Measured properties

compound, source, resistivity [μΩ cm]
Cu (bulk copper), measured, 1.7
Pt0.697Ir0.303 (composition converted from weight percent), measured, 35
"Be (after heating to 975 K, 293 K)", measured, 3.2
"Ti (pure bulk, 273 K)", measured, 39
"Hf (ideal, residual resistivity subtracted, 295 K)", measured, 30.6
Cu (15 um foil), measured, 1.7
Ag0.855Cd0.145 (electrical conductivity), measured, 5
"Al0.945Mg0.055 (alloy, composition converted from wt%, 400 K)", measured, 6.51
W, measured, 5.51
Pd, measured, 10.4
"YBa2Cu3O7 (90 K superconducting crystals, in the basal plane, 290 K)", measured, 150
Cu (bulk conductor), measured, 1.75
K (293 K), measured, 7.19
"Nb (bcc, 273 K)", measured, 15.22
"In (tetragonal, along c, 298 K)", measured, 8
"Cu2GeTe3 (conductivity, metallic, 298 K)", measured, 256.4
Au0.9112Pd0.0888 (350 K), measured, 5.79
Mo (electrical conductivity), measured, 5.35
Yb (295 K), measured, 26.3
"W (Im-3m, α (bcc, A2), 273 K)", measured, 4.82
"TaN (hexagonal, 298 K)", measured, 128
Pt0.916W0.084 (Pt-8 wt% W), measured, 62
NbN0.80 (77 K), measured, 46.85
Au (293 K), measured, 2.316
Cu0.9254Au0.0746 (300 K), measured, 5.32
"Cu0.708Zn0.292 (annealed brass, 70.2 wt% Cu, 273 K)", measured, 7
"Bi (R-3m, in the basal plane, 300 K)", measured, 110
"Zn (conductivity, 293 K)", measured, 5.75
MoB, measured, 50
Cu (293 K), measured, 1.65
Ag (273 K), measured, 1.467
Na (273 K), measured, 4.27